Task: give the experimental result for (NiO)15(ZnO)34(Fe2O3)51 (ceramic, saturation flux density).
Answer: saturation magnetisation 0.2 T

Q: What saturation magnetisation has been measured for NiFe1.9Mn0.02O4 (ceramic, quenched from 1150 C, bulk density 5.05 g/cm3, not porosity corrected, 298 K)?
A: 0.29 T.

Task: give the experimental result for Fe79B16Si5 (amorphous).
Answer: saturation magnetisation 1.58 T

Q: What saturation magnetisation has been measured for Fe3B (spontaneous magnetisation, approximate)?
A: 1.6 T.

Q: What saturation magnetisation has been measured for Ni0.8Fe0.2 (fcc, 290 K)?
A: 1.01 T.

Q: What saturation magnetisation has been measured for Y2Co17 (298 K)?
A: 1.25 T.

Q: What saturation magnetisation has been measured for Y3Al0.5Fe4.5O12 (Ia-3d, garnet)?
A: 0.1005 T.

Q: What saturation magnetisation has been measured for Ni3Fe (Pm-3m, Cu3Au type, ordered, approximate)?
A: 1.257 T.

Task: give the experimental result for Ni.
Answer: saturation magnetisation 0.65 T

Task: give the experimental result for Fe2O3 (R-3c, hematite, weak ferromagnetism from spin canting, above Morin transition, approximate, in the basal plane).
Answer: saturation magnetisation 0.00314 T

Task: give the experimental result for PrFeO3 (orthorhombically distorted perovskite).
Answer: saturation magnetisation 0.0071 T

Q: What saturation magnetisation has been measured for Sm2Fe17N2.7?
A: 1.5 T.

Q: What saturation magnetisation has been measured for Gd0.73Mg0.27 (amorphous, 4.2 K)?
A: 1.58 T.

Q: What saturation magnetisation has been measured for Y3Ga1.1In0.3Fe3.6O12 (Ia-3d, garnet, 293 K)?
A: 0.03 T.

Task: give the experimental result for Ni (polycrystal).
Answer: saturation magnetisation 0.6 T

Q: What saturation magnetisation has been measured for Ba3Co1.5Fe24.5O41 (431 K)?
A: 0.276 T.